## YB6 (Pm-3m, polycrystal, CaB6 type, Y-rich phase boundary)
Lab-measured results
unit cell: a = 4.1 Å

## Mn2SnS4 (tetragonal)
Lab-measured results
unit cell: a = 7.408 Å, c = 10.41 Å